compound & method & formation enthalpy [kJ/mol] \\
\hline
NiF2 (rutile type) & experiment & -652 \\
CuGaTe2 & experiment & -168 \\
Sc2O3 (C-type) & experiment & -1910 \\
Fe3C (α-cementite) & experiment & 25 \\
SiO2 (tridymite, 298 K) & experiment & -907 \\
PuO2 (Fm-3m, fluorite) & experiment & -1060 \\
CaSiO3 & experiment & -1630 \\
FeBr2 & experiment & -250 \\